Experimental results

| compound | bulk modulus [GPa], experimental |
|---|---|
| Mg0.75Fe0.36Al1.90O4 (Fd-3m, pleonaste, spinel, adiabatic, 298 K) | 199 |
| Ag (approximate) | 109 |
| Ti (ω) | 138 |
| Br2 (solid) | 12 |
| Ba8Si46 (298 K) | 93 |
| TiO2 (P42/mnm, rutile, isothermal, 298 K) | 214 |
| Fe3C (Pnma, cohenite, isothermal, neon pressure medium to 32 GPa) | 174 |
| BaTiO3 | 174 |
| Ta (298 K) | 190 |
| Pb0.851Tl0.149 (from single-crystal elastic constants, 296 K) | 43 |
| InSb | 46 |
| SiO2 (amorphous, fused silica, Corning 7957, derived from Young's modulus and Poisson's ratio) | 35 |
| CsBr (cubic, from single-crystal elastic constants, 0 K) | 18 |
| NaAlSi2O6 (clinopyroxene, 298 K) | 143 |
| Co2SiO4 (Pnma, olivine, adiabatic, 298 K) | 148 |
| Al2SiO5 (andalusite, Voigt average from single-crystal constants) | 166 |
| CaMg(CO3)2 (trigonal, adiabatic, Hill average of single-crystal stiffnesses, 298 K) | 95 |
| Fe2SiO4 (Pnma, fayalite, adiabatic, recommended average of several measurements, 298 K) | 134 |
| Be4B (adiabatic, 298 K) | 123 |
| HfB2 | 222 |
| Xe (hcp) | 4.3 |
| MgH2 (PbO2 type) | 44 |
| Mg1.82Fe0.18SiO4 (Fd-3m, ringwoodite, adiabatic, anhydrous, aggregate average) | 188 |
| KBr (isothermal, 150 K) | 16 |
| Si (Si136 clathrate, 298 K) | 90 |
| W (isothermal, 298 K) | 323 |
| Al2O3 (ceramic, 99.5% purity, 298 K) | 228 |
| KCl | 20 |
| InP (F-43m, zincblende, derived from measured elastic stiffnesses, 300 K) | 72 |
| CaF2 (from single-crystal elastic constants, 300 K) | 90 |
| AlSb (polycrystal, 298 K) | 59 |
| Ar (solid, measurement temperature between 1 and 300 K) | 1.6 |